Measured properties

CdS | measured | Poisson's ratio 0.38